Laboratory data

Task: give the experimental result for DyIrSi3 (average moment, incommensurate modulated structure, for Dy).
Answer: ordered moment 8.7 μB